Laboratory data

| compound | activation energy of diffusion [kJ/mol], experimental |
|---|---|
| NaCl (for Cs, 870 to 970 K) | 192 |
| W (Im-3m, bcc, for O) | 100 |